{"formula": "Mo (film, initial heat, low coverage, evaporated film, for CO)", "source": "measured", "heat of adsorption [kcal/mol]": 74}
{"formula": "Mo (atomically clean surface, for H2)", "source": "measured", "heat of adsorption [kcal/mol]": 30}
{"formula": "Ni ((100) face, isosteric heat, approximate, for CO)", "source": "measured", "heat of adsorption [kcal/mol]": 31}
{"formula": "Ni (catalyst, initial differential heat, for O2, 273 to 293 K)", "source": "measured", "heat of adsorption [kcal/mol]": 100}